As measured, YPd2Ge (YPd2Si type) is found to have a unit cell of a = 7.352 Å, b = 7.038 Å, c = 5.562 Å. Ti2AlC0.5N0.5 (polycrystal, hexagonal) was studied experimentally, and its unit cell equals a = 3.023 Å. TlDySe2 (R-3m, α-NaFeO2 type) was studied experimentally, and its unit cell equals c = 23.13 Å. K (bcc) was studied experimentally, and its unit cell equals a = 5.32 Å. SiC (F-43m, β zincblende, high-purity) was studied experimentally, and its unit cell equals a = 4.359 Å. Ce0.90Hf0.10O2 (Fm-3m, powder, fluorite) was studied experimentally, and its unit cell equals a = 5.388 Å. LaHg4 (bcc) was studied experimentally, and its unit cell equals a = 10.968 Å. As measured, ZnAl2O4 (Fd-3m, gahnite, spinel) is found to have a unit cell of a = 8.12 Å. Dy(Rh0.85Ru0.15)4B4 (I41/acd, LuRu4B4 type) was studied experimentally, and its unit cell equals a = 7.479 Å, c = 14.885 Å. As measured, EuBa8(BN2)6 (cubic) is found to have a unit cell of a = 7.839 Å. U3O8 (orthorhombic) was studied experimentally, and its unit cell equals a = 6.704 Å. Mo0.62Os0.38 (P42/mnm, D8b) was studied experimentally, and its unit cell equals a = 9.6 Å, c = 4.93 Å. Hg4In2Se3Cl8 (orthorhombic) was studied experimentally, and its unit cell equals a = 13.711 Å, b = 7.462 Å, c = 18.43 Å. As measured, Mg2Ce (Fd-3m, Cu2Mg type) is found to have a unit cell of a = 8.733 Å. FeGe2 (I4/mcm, CuAl2 type) was studied experimentally, and its unit cell equals c = 4.941 Å. Sr(Ga0.5Re0.5)O3 ((NH4)3FeF6 type) was studied experimentally, and its unit cell equals a = 7.843 Å. As measured, Cu7TlSe4 (I-4, crookesite) is found to have a unit cell of a = 10.446 Å, c = 3.931 Å. As measured, Sr(Co0.5Re0.5)O3 (perovskite type, tetragonal) is found to have a unit cell of a = 7.88 Å, c = 7.98 Å. As measured, Lu5Si3 is found to have a unit cell of a = 8.21 Å. As measured, Tl2Ba2Ca2Cu3O10 (Tl-2223, tetragonal) is found to have a unit cell of c = 35.8 Å. Na4Cr(CN)6(H2O)10 (173 K) was studied experimentally, and its unit cell equals a = 9.866 Å, b = 11.502 Å, c = 9.152 Å. As measured, CeRhGe3 (I4mm, BaNiSn3 type) is found to have a unit cell of c = 9.993 Å. PbTe (300 K) was studied experimentally, and its unit cell equals a = 6.452 Å. As measured, Ba(Ba0.5U0.5)O3 (Fm-3m, (NH4)3FeF6 type) is found to have a unit cell of a = 8.89 Å. As measured, NdCo12B6 (R-3m, SrNi12B6 type, 298 K) is found to have a unit cell of a = 9.493 Å. As measured, GdMnB4 (YCrB4 type, 298 K) is found to have a unit cell of b = 11.51 Å. La (α) was studied experimentally, and its unit cell equals a = 3.77 Å, c = 12.159 Å. As measured, CrI2 (CrI2(II), orthorhombic) is found to have a unit cell of a = 3.915 Å, b = 7.56 Å, c = 13.553 Å. Bi2Mg3 (α hP5) was studied experimentally, and its unit cell equals a = 4.68 Å. AuCu3 (Pm-3m, L1_2, 293 K) was studied experimentally, and its unit cell equals a = 3.743 Å. Na2SnO3 was studied experimentally, and its unit cell equals a = 9.5 Å, c = 16.6 Å. Nd (Im-3m, bcc, high-temperature form, above 863 C) was studied experimentally, and its unit cell equals a = 4.13 Å.